compound, source, activation energy of diffusion [kcal/mol]
"Mo (vacuum anneal, for Nb, 2123 to 2623 K)", experimental, 108